composition	density (experimental) [g/cm³]
La2Ti2O7 (P21, monoclinic layered perovskite, theoretical density from unit cell)	5.78